Experiment gives VH0.62 (film, hydrogen in vanadium film at H/V = 0.62, corrected for leakage into Y indicator layer, for H, 473 K) a diffusion coefficient of 1.2e-05 cm²/s.
Experiment gives Co0.85Ga0.1O (polycrystal, tracer diffusion, 90-95% dense, for Ga, 1783 K) a diffusion coefficient of 1.72e-07 cm²/s.